Measured properties

According to lab measurements, UAl2 (Fd-3m, MgCu2 type, for Al-Al) has a bond length of 2.77 Å.